Reported measurements

formula & method & refractive index \\
\hline
MgCO3(H2O)2 (at 589 nm, barringtonite, greatest principal value) & experiment & 1.501 \\
SrF2 (at 589 nm) & experiment & 1.4389 \\
C (Fd-3m, at 580 nm, diamond, 298 K) & experiment & 2.417 \\
MgHPO4(H2O)3 (Pbca, at 589 nm, newberyite, least principal value) & experiment & 1.514 \\
Y2O3 (ceramic, at 589 nm, cubic, stabilised with 10% ThO2, hot pressed) & experiment & 1.92 \\
ZnS (white pigment) & experiment & 2.37 \\
ZnAs2O4 (at 589 nm, leiteite, greatest principal value) & experiment & 1.98 \\
LaBGeO5 (at 589.3 nm, undoped, in the basal plane, 296 K) & experiment & 1.8201 \\
CsH2AsO4 (at 532.1 nm, in the basal plane, 298 K) & experiment & 1.5733 \\
MgO (Fm-3m, at 589 nm, periclase) & experiment & 1.73 \\
Fe3(PO4)2(H2O)8 (at 589 nm, vivianite, least principal value, 298 K) & experiment & 1.579 \\
Na0.48Ca0.52Fe0.48Mg0.52Si2O6 (at 589 nm, clinopyroxene, synthetic aegirine-diopside solid solution, greatest principal value) & experiment & 1.769 \\
NaI (Tl-activated, 298 K) & experiment & 1.85 \\
ZnSe (film, at 550 nm) & experiment & 2.57 \\
NaBSi2O6(H2O) (P21, at 589 nm, searlesite, least principal value) & experiment & 1.516 \\
PbCrO4 (at 589 nm, crocoite, middle principal value) & experiment & 2.36 \\
Pb5(PO4)3Cl (at 589 nm, pyromorphite, single listed index of anisotropic mineral) & experiment & 2.06 \\
Ni (at 488 nm) & experiment & 1.5 \\
SiC (at 1064.2 nm, along c) & experiment & 2.6225 \\
ZnS (polycrystal, at 10600 nm, Intran 2) & experiment & 2.1902 \\
ZnS (at 600 nm, hexagonal (6mm), in the basal plane) & experiment & 2.363 \\
SnO2 (P42/mnm, at 589 nm, cassiterite, mean index, natural mineral) & experiment & 2.03 \\
Cs2SeO4 (at 589 nm, middle principal value, 298 K) & experiment & 1.5999 \\
CdTe (at 1000 nm, cubic (-43m)) & experiment & 2.84 \\